According to lab measurements, ZrFe2 (Fd-3m, cubic Laves, first of two magnetic subspectra, for Fe, 298 K) has a hyperfine field of 22.3 T.
In the laboratory, Gd3Fe28Cr1 (average over Fe sites, for Fe, 4.2 K) shows a hyperfine field of 31.5 T.
In the laboratory, Y3Fe5O12 (tetrahedral Fe3+ site, for Fe, 78 K) shows a hyperfine field of 46.8 T.
In the laboratory, MgFe2O4 (spinel, tetrahedral site, formed in olivine heated 17 h at 1200 °C, for Fe, 298 K) shows a hyperfine field of 47.2 T.
In the laboratory, Fe2O3 (maghemite, octahedral B site, well crystallized, for Fe, 80 K) shows a hyperfine field of 52.9 T.
According to lab measurements, Fe2TiO5 (powder, monoclinic, most probable of distribution, prepared at 800 °C for 4 h in chlorine, possible Cl substitution, for Fe, 298 K) has a hyperfine field of 31 T.
According to lab measurements, Fe3O4 (magnetite, Fe site with isomer shift 0.74 mm/s, for Fe, 77 K) has a hyperfine field of 48 T.
According to lab measurements, FeOOH (lepidocrocite (γ), for Fe, 4.2 K) has a hyperfine field of 45.6 T.
According to lab measurements, FeOOH (Pnma, goethite, natural iron ore, for Fe, 298 K) has a hyperfine field of 38 T.
In the laboratory, Tb3Fe27Cr2 (polycrystal, site group 3 (Fe8, Fe9), for Fe, 4.2 K) shows a hyperfine field of 26.8 T.
According to lab measurements, Nd(Co0.56Fe0.44)9Si2 (I41/amd, BaCd11 type, average over Fe sites, for Fe) has a hyperfine field of 23.1 T.
In the laboratory, FeO(OH) (powder, feroxyhite, bulk component of microcrystals, surface component subtracted, zero applied field, for Fe, 5 K) shows a hyperfine field of 52.5 T.